Experimental results

Researchers measured TiO2 (rutile, average of literature measurements, mostly 20-35 C, 298 K) and found that its thermal conductivity is 8.9 W/(m K).